{"formula": "B (tetragonal)", "source": "measured", "density [g/cm³]": 2.33}
{"formula": "AlSb (F-43m, zincblende)", "source": "measured", "density [g/cm³]": 4.23}
{"formula": "Fe2Si2O6 (ferrosilite)", "source": "measured", "density [g/cm³]": 4.014}
{"formula": "(NH4)2SO4 (303 K)", "source": "measured", "density [g/cm³]": 1.765}